Measured properties

As measured, Al0.8Ga0.2As (at 827 nm, at about 1.5 eV) is found to have a refractive index of 3.2.
As measured, CuZn(CO3)(OH)2 (at 589 nm, rosasite, middle principal value) is found to have a refractive index of 1.8.
As measured, B2O3 (amorphous, at 546.1 nm, 473 K) is found to have a refractive index of 1.5.
ZnS (visible light, region of no absorption) was studied experimentally, and its refractive index equals 2.4.
As measured, HgS (at 633 nm, α, in the basal plane) is found to have a refractive index of 2.9.
As measured, NaAlSi2O6 (jadeite, natural specimen, greatest principal value) is found to have a refractive index of 1.7.
As measured, CsI (at 565 nm, Tl-doped, at emission maximum) is found to have a refractive index of 1.8.
Ca2Mg5Si8O22(OH)2 (at 589 nm, tremolite, natural gem material, Kenya, least principal value) was studied experimentally, and its refractive index equals 1.6.
As measured, Fe2AsO4SO4(OH)(H2O)5 (at 589 nm, sarmientite, least principal value) is found to have a refractive index of 1.6.
Sr2B11O16(OH)5(H2O) (at 589 nm, p-veatchite, greatest principal value) was studied experimentally, and its refractive index equals 1.6.
As measured, BaTiO3 (wavelength not explicitly stated) is found to have a refractive index of 2.4.
As measured, LiNbO3 (R3c, at 1600 nm, 0.5 wt% MgO added, along c, 298 K) is found to have a refractive index of 2.1.
As measured, Au (film, at 1100 nm, typical value for PVD metal) is found to have a refractive index of 0.18.
Ca2Mg5Si8O22(OH)2 (at 589 nm, tremolite, monoclinic, least principal value) was studied experimentally, and its refractive index equals 1.6.
As measured, Pb3Zn3TeO6(PO4)2 (Cmmm, at 589 nm, kuksite, least principal value) is found to have a refractive index of 2.
NaCaB5O9(H2O)8 (at 589 nm, ulexite, mean index) was studied experimentally, and its refractive index equals 1.5.